- BaSnO3 (ceramic, cubic, about 95% dense, elastic): Debye temperature (measured) 522 K
- LiF (Fm-3m, rock salt, elastic): Debye temperature (measured) 697 K
- Mg (from specific heat at half the Dulong-Petit value, calorimetric): Debye temperature (measured) 318 K
- GdS (Fm-3m, NaCl structure, elastic): Debye temperature (measured) 325 K